Experimental results

Task: give the experimental result for TiC (Fm-3m, NaCl type, 298 to 773 K).
Answer: linear thermal expansion coefficient 6.5 10⁻⁶/K